## Ca(OH)2
Experimental results
Poisson's ratio: 0.3

## MoSi2 (I4/mmm, tetragonal, sample density 6.041 g/cm3, about 97% dense)
Experimental results
Poisson's ratio: 0.17